- SiO2 (quartz, 298 K): standard entropy (measured) 42.1 J/(mol K)
- Ag3TlS2 (298 K): standard entropy (measured) 227.7 J/(mol K)